Values from experiment

compound	melting point (experimental) [K]
Tl (I)	576.8
LiAlCl4	418
ZrO2 (ceramic, TZP ceramic)	2960
Ga (β)	257
MgSiO3	1830
In2S3 (β)	1363
K (bcc)	335.7
Ag2SO4 (hexagonal)	933
BeK2(PO3)4 (incongruent)	1044
Be3N2 (solid-liquid boundary of heat capacity table)	2473
KMgF3	1345
HgI2	532.15